Measured properties

formula & method & density [g/cm³] \\
\hline
PtCo & experiment & 16 \\
TaC (given as specific gravity) & experiment & 14 \\